compound & method & magnetic order \\
\hline
FeF2 (P42/mnm, rutile, along c) & experiment & antiferromagnetic \\
La0.65Pb0.35MnO3 (Pm-3m, film, cubic perovskite) & experiment & ferromagnetic \\
TbMnO3 (cycloidal Mn order, Tb also orders below about 8 K) & experiment & antiferromagnetic \\
Fe2O3 (R-3c, α, canted above 262 K) & experiment & antiferromagnetic \\
Ba2CoGe2O7 (P-421m, melilite) & experiment & antiferromagnetic \\
Ga0.8Fe1.2O3 & experiment & ferrimagnetic \\
Fe49B5F46 (amorphous, film) & experiment & ferromagnetic \\
ErFeO3 (orthorhombic distorted perovskite, Fe spins slightly canted, weak ferromagnetism) & experiment & antiferromagnetic \\
FeSO4(H2O) (C2/c) & experiment & antiferromagnetic \\
Ca2Fe2O5 (G-type) & experiment & antiferromagnetic \\
Tm2Fe3Si5 (P4/mnc, Sc2Fe3Si5 type) & experiment & antiferromagnetic \\
Zn0.978Mn0.022O (film, c-axis oriented PLD film on amorphous quartz, ferromagnetism seen at room temperature, 298 K) & experiment & ferromagnetic \\
UPd2Si2 (I4/mmm, ThCr2Si2 type, commensurate type-I) & experiment & antiferromagnetic \\
GdCo5 (P6/mmm, CaCu5 type, 298 K) & experiment & ferrimagnetic \\
CrPS4 & experiment & antiferromagnetic \\
La0.6Ca0.4MnO3 (20 K) & experiment & ferromagnetic \\
GdBa2Cu3O7 (Gd sublattice, oxygen content 6+delta) & experiment & antiferromagnetic \\
Fe3Al (Fm-3m, D03, annealed, ordered, 298 K) & experiment & ferromagnetic \\
FePt (P4/mmm, L1_0, atomically ordered) & experiment & ferromagnetic \\
DyCu2In (Fm-3m, L2_1 Heusler) & experiment & antiferromagnetic \\
ErCu4Al8 & experiment & antiferromagnetic \\
La0.7Ca0.3MnO2.96 (film) & experiment & ferromagnetic \\
URh2Si2 (I4/mmm, CeAl2Si2 type) & experiment & antiferromagnetic \\
Y3Fe5O12 (amorphous, twin-roller quenched) & experiment & antiferromagnetic \\